HgI2 (tetragonal, Hill average from single-crystal constants, elastic, 293 K) | lab-measured | Debye temperature 94 K
Co90Zr10 (amorphous, calorimetric) | lab-measured | Debye temperature 292 K
W (low-temperature limit, calorimetric, 0 K) | lab-measured | Debye temperature 400 K
TiH1.99 (fct, calorimetric) | lab-measured | Debye temperature 238 K